Values from experiment

As measured, NH4Br (cubic, 298 K) is found to have a density of 2429 kg/m³.
As measured, FeS2 is found to have a density of 5020 kg/m³.